Q: What bond length has been measured for ZnTe (P63mc, wurtzite, average over the four bonds, for Zn-Te)?
A: 2.646 Å.

Task: give the experimental result for Pr7Co6Al7 (P4/mbm, for Co-Al).
Answer: bond length 2.5 Å

Task: give the experimental result for TlCl (Pm-3m, CsCl type, for Tl-Cl).
Answer: bond length 3.31 Å

Q: What bond length has been measured for Na4PuO5 (α, cubic, for Pu-O)?
A: 2.36 Å.